By experiment, one obtains for TlFeSe2 (monoclinic) a unit cell of a = 12.02 Å, b = 5.5 Å, c = 7.13 Å.
By experiment, one obtains for Ne (Fm-3m, fcc, 4.2 K) a unit cell of a = 4.462 Å.
By experiment, one obtains for Ca4.25Fe0.75(PO4)3F (apatite) a unit cell of a = 9.318 Å, c = 6.833 Å.
Measurements on W (β, cubic) yield a unit cell of a = 5.048 Å.
Measurements on In (tetragonal, face-centred tetragonal cell) yield a unit cell of a = 4.598 Å, c = 4.946 Å.
Measurements on AlY3C (Pm-3m, cubic antiperovskite) yield a unit cell of a = 4.878 Å.
Measurements on Mn5Si3 (P63/mcm, hexagonal D8_8) yield a unit cell of a = 6.898 Å, c = 4.802 Å.
By experiment, one obtains for CaAs2O6 (P312, powder, PbSb2O6 type) a unit cell of a = 4.824 Å, c = 5.08 Å.
Measurements on LiCr0.10Mn0.90O2 (powder, monoclinic) yield a unit cell of a = 5.405 Å, b = 2.815 Å, c = 5.375 Å.
Measurements on Ti1.87B50 (tetragonal) yield a unit cell of a = 8.83 Å, c = 5.072 Å.
Measurements on V6C5 (P3112) yield a unit cell of a = 5.09 Å, c = 14.4 Å.
By experiment, one obtains for Ca2FeO3.5 a unit cell of a = 14.79 Å, b = 13.71 Å, c = 12.19 Å.
By experiment, one obtains for K2SO3 (P-3m1) a unit cell of a = 5.915 Å, c = 6.968 Å.
Measurements on La2Co7 (P63/mmc, α, Ce2Ni7 type) yield a unit cell of a = 5.101 Å, c = 24.511 Å.
By experiment, one obtains for La9.67Si5.5Al0.5O26.25 (P63/m, ceramic, apatite, 298 K) a unit cell of a = 9.712 Å, c = 7.207 Å.
By experiment, one obtains for ThGeO4 (I41/a, scheelite (α)) a unit cell of c = 11.531 Å.